Experimental results

YbO (Fm-3m, NaCl type, isostructural transition with valence change II to III) by measurement -> transition pressure 8 GPa
Ce (Fm-3m, cF4-Cu type, to collapsed cF4-Cu type, 298 K) by measurement -> transition pressure 0.76 GPa
Si (I41/amd, beta-tin, to primitive hexagonal) by measurement -> transition pressure 15 GPa
CrMnFeCoNi (fcc, to hcp, onset, silicone oil medium, 5 um grains, 298 K) by measurement -> transition pressure 6.9 GPa
NaClO3 (I, to II, 293 K) by measurement -> transition pressure 1.6 GPa
As2O3 (Fd-3m, cubic As4O6, to amorphous, methanol-ethanol medium) by measurement -> transition pressure 15 GPa
ZnTe (Cmcm, to uncharacterised structure, on pressure increase, 298 K) by measurement -> transition pressure 85 GPa
Mg1.78Fe0.22SiO4 (olivine, to beta-phase (orthorhombic distorted spinel), 1270 K) by measurement -> transition pressure 12 GPa
KCN (II, to III, 323 K) by measurement -> transition pressure 2 GPa
MgSO4(H2O)7 (P212121, epsomite, to unidentified high-pressure phase, non-hydrostatic compression, approximate, 298 K) by measurement -> transition pressure 4.6 GPa
Cs (oC84, to tI4, Sn type, 298 K) by measurement -> transition pressure 4.3 GPa
NH4NO3 (solid, between phases II and III, 348.3 K) by measurement -> transition pressure 0.039 GPa
SrCO3 (Pnma, strontianite (aragonite type), to post-aragonite structure, on compression) by measurement -> transition pressure 26 GPa
TbPO4 (I41/amd, zircon, approximate; to an unidentified lower-symmetry structure, first-order, on compression) by measurement -> transition pressure 9.5 GPa
Al0.6CoCrFeNi (fcc, to hcp, silicone oil or helium medium) by measurement -> transition pressure 18 GPa
CuCl (F-43m, sphalerite, to tetragonal phase, 298 K) by measurement -> transition pressure 4.5 GPa
Sb2O3 (Fd-3m, senarmontite, first isostructural second-order transition) by measurement -> transition pressure 3.5 GPa
GaAs (F-43m, zincblende, to orthorhombic metallic phase, bulk) by measurement -> transition pressure 17 GPa
NaCl (Fm-3m, B1, to B2, static compression, 298 K) by measurement -> transition pressure 29 GPa
SiO2 (quartz, to coesite, nominal pressure on decompression, salt cell, 1073 K) by measurement -> transition pressure 2.9 GPa
Eu (cI2 (W type), to hP2 (Mg type), 298 K) by measurement -> transition pressure 12 GPa
Sn (I41/amd, β (β-Sn type), to γ, tI2 Pa type) by measurement -> transition pressure 9.2 GPa
Al0.6CoCrFeNi (Im-3m, powder, bcc, to orthorhombic, onset on compression, 298 K) by measurement -> transition pressure 11 GPa
AgNO3 (between modifications III and IV, 373 K) by measurement -> transition pressure 3.9 GPa